SnO (3d3/2, C 1s read at 286.4 eV, for Sn) was studied experimentally, and its core-level binding energy equals 495.4 eV.